Experimental results

HgSe (F-43m, zinc blende, 292 K) was studied experimentally, and its elastic constant C12 equals 46 GPa. PbF2 (cubic, 298 K) was studied experimentally, and its elastic constant C12 equals 47 GPa. CdS (hexagonal) was studied experimentally, and its elastic constant C12 equals 58 GPa. Sn (I41/amd, white, 288 K) was studied experimentally, and its elastic constant C12 equals 62 GPa. Y (P63/mmc, α) was studied experimentally, and its elastic constant C12 equals 29 GPa. As measured, ZnSe (F-43m, zinc blende) is found to have an elastic constant C12 of 54 GPa. As measured, Nb (300 K) is found to have an elastic constant C12 of 134 GPa. As measured, Ti44Al56 is found to have an elastic constant C12 of 72 GPa. K2SO4 (orthorhombic, 293 K) was studied experimentally, and its elastic constant C12 equals 20 GPa. As measured, Cu (fcc) is found to have an elastic constant C12 of 125 GPa. CaF2 (fluorspar, 298 K) was studied experimentally, and its elastic constant C12 equals 45 GPa. GaAs (4 K) was studied experimentally, and its elastic constant C12 equals 57 GPa. PbF2 (Fm-3m, CaF2 type, 298 K) was studied experimentally, and its elastic constant C12 equals 44 GPa. As measured, Ge (cubic, 298 K) is found to have an elastic constant C12 of 48 GPa. Al2O3 (1300 K) was studied experimentally, and its elastic constant C12 equals 160 GPa. As measured, KBr (Fm-3m, rock salt) is found to have an elastic constant C12 of 5.4 GPa.